Measurements on SmBaSrCu3O7 (maximum value) yield a superconducting temperature of 84 K.
Measurements on YBa2Cu3O6.95 (grown in BaZrO3 crucible) yield a superconducting temperature of 93.4 K.
Measurements on Dy1.2Mo6Se8 (Chevrel) yield a superconducting temperature of 5.8 K.
Measurements on La1.8Sr0.2CuO4 (film, K2NiF4 type, epitaxial on (100) SrTiO3, annealed in air at 900 C, onset about 34 K, nominal target composition) yield a superconducting temperature of 25 K.
Measurements on Tl2Ba2Ca2Cu3O10 (I4/mmm, nominal oxygen content) yield a superconducting temperature of 128 K.
Measurements on Nb0.7Ti0.3N0.64C0.19 (Fm-3m, B1 (NaCl), onset; metal ratio nominal, N and C contents analysed) yield a superconducting temperature of 17.8 K.
By experiment, one obtains for Ta0.335Nb0.335Hf0.11Zr0.11Ti0.11Al0.3 (Im-3m, bcc) a superconducting temperature of 3 K.
By experiment, one obtains for LaO0.5F0.5BiSe2 a superconducting temperature of 4 K.
By experiment, one obtains for Bi2Sr2Ca2Cu3O10 (Bi2223, tunnelling sample) a superconducting temperature of 95 K.
By experiment, one obtains for C8K (stage 1 graphite intercalation compound, made from grafoil) a superconducting temperature of 0.125 K.
By experiment, one obtains for AlNb3 a superconducting temperature of 17.14 K.
By experiment, one obtains for La1.92Sr0.08CuO4 (oxygen excess unknown) a superconducting temperature of 10 K.
By experiment, one obtains for YBa2Cu3O7 (slightly oxygen deficient) a superconducting temperature of 92 K.
By experiment, one obtains for Nb0.37Ti0.63 (53 wt% Nb, 47 wt% Ti) a superconducting temperature of 9 K.
By experiment, one obtains for Pd2Hf0.5Y0.5Al (polycrystal, Heusler, transition midpoint) a superconducting temperature of 2.9 K.
By experiment, one obtains for MgB2 (polycrystal, onset, sintered 660 C 48 h) a superconducting temperature of 38 K.
By experiment, one obtains for Fe0.25Ni0.75U6 a superconducting temperature of 3 K.
By experiment, one obtains for Ba0.6K0.4BiO3 (approximate value) a superconducting temperature of 30 K.
By experiment, one obtains for YBa2Cu3O7 (melt-grown, oxygen slightly deficient (7-delta)) a superconducting temperature of 92 K.
Measurements on Tl2Ba2CuO6 (body-centered tetragonal) yield a superconducting temperature of 90 K.
Measurements on Bi2Sr2CaCu2O8 (Bi2212) yield a superconducting temperature of 92.3 K.
By experiment, one obtains for Cd (hexagonal) a superconducting temperature of 0.519 K.
Measurements on Tl1.5Ba2Ca2Cu3O9.5 (film, random Tl-1223/2223 intergrowth, zero resistance, x about 0.5, granular film on YSZ) yield a superconducting temperature of 101 K.
By experiment, one obtains for Mo3Sb7 a superconducting temperature of 2.31 K.
Measurements on LaAl2 (Laves phase) yield a superconducting temperature of 3.26 K.
By experiment, one obtains for Nb3Ir (Pm-3n, A15, highest reported, composition may deviate from 3:1) a superconducting temperature of 3.2 K.
Measurements on Ba0.6K0.4BiO3 yield a superconducting temperature of 26 K.
By experiment, one obtains for Mo0.9Re0.1 (bcc) a superconducting temperature of 2.9 K.
Measurements on Ti50Nb35Si15 (amorphous) yield a superconducting temperature of 5 K.
Measurements on Tl0.5Pb0.5Sr2Ca2Cu3O9 (Tl-1223, highest in the system) yield a superconducting temperature of 130 K.
Measurements on Mo3Ru yield a superconducting temperature of 10.6 K.
Measurements on AuPb2 yield a superconducting temperature of 3.15 K.